formula & method & Poisson's ratio \\
\hline
MgCO3 (R-3c, calcite type, Hill average from measured single-crystal stiffnesses, 298 K) & experiment & 0.251 \\
Pt ((100) face, in-plane ratio, from elastic compliances, along [100]) & experiment & 0.419 \\
BN (hexagonal (h-BN)) & experiment & 0.2 \\
U (polycrystal, alpha, alpha rolled at 630 C, 298 K) & experiment & 0.2 \\
RbCdF3 (Pm-3m, cubic perovskite, Hill average of single-crystal elastic constants, 298 K) & experiment & 0.316 \\
SiC (ceramic, sintered, 298 K) & experiment & 0.16 \\
SiC (ceramic, sintered, density 2.98 g/cm3) & experiment & 0.13 \\
Si (v23, load [-110], transverse strain [001], along [-110]) & experiment & 0.36 \\